Measured properties

## ErMn2Ge2 (K1)
Experimental results
magnetic anisotropy constant: -42 MJ/m³

## Co (hexagonal, uniaxial constant)
Experimental results
magnetic anisotropy constant: 0.51 MJ/m³

## Ni (298 K)
Experimental results
magnetic anisotropy constant: -0.0045 MJ/m³

## CoFe2O4 (K1, torque in (100) plane)
Experimental results
magnetic anisotropy constant: 0.26 MJ/m³

## MnFe2O4 (Fd-3m, spinel, K1, 200 K)
Experimental results
magnetic anisotropy constant: -0.011 MJ/m³

## Fe (298 K)
Experimental results
magnetic anisotropy constant: 0.049 MJ/m³

## Ni48.1Mn30.7Ga17.8Fe2.7Cu0.7 (polycrystal, martensite, effective anisotropy of textured polycrystal, below single-crystal value, 10 K)
Experimental results
magnetic anisotropy constant: 0.18 MJ/m³

## Fe (bcc, first cubic anisotropy constant, 4.2 K)
Experimental results
magnetic anisotropy constant: 0.06 MJ/m³

## Co (Fm-3m, fcc, 298 K)
Experimental results
magnetic anisotropy constant: -0.07 MJ/m³

## Ni (K1, 298 K)
Experimental results
magnetic anisotropy constant: -0.0045 MJ/m³

## Mn0.53Mg0.75Co0.076Fe1.71O4.04 (298 K)
Experimental results
magnetic anisotropy constant: -0.0007 MJ/m³

## Co0.399Ni0.601 (K1; composition converted from mass %, 293 K)
Experimental results
magnetic anisotropy constant: -0.0074 MJ/m³

## BaFe12O19 (hexagonal, uniaxial constant)
Experimental results
magnetic anisotropy constant: 0.32 MJ/m³

## BaGa0.4Fe11.6O19 (P63/mmc, M structure (magnetoplumbite), K1, 298 K)
Experimental results
magnetic anisotropy constant: 0.35 MJ/m³

## Sm0.5Y2.5Fe5O12 (garnet, K1, in 2.2 T field, field dependent, 77 K)
Experimental results
magnetic anisotropy constant: -0.037 MJ/m³

## Mn0.15Zn0.19Fe2.66O4 (90 K)
Experimental results
magnetic anisotropy constant: -0.022 MJ/m³